The band gap of ZrZn2 is 0 eV, as it is metallic. The band gap of Zn3P2 is about 1.5 eV.